AgIO₄ and KAgTeS₃ have band gaps of 1.69 and 2.4 eV, respectively.